Values from experiment

Measurements on VB2 (293 to 1273 K) yield a linear thermal expansion coefficient of 7.5 10⁻⁶/K.
By experiment, one obtains for Ni3Sn4 (C2/m, monoclinic, 298 to 333 K) a linear thermal expansion coefficient of 15 10⁻⁶/K.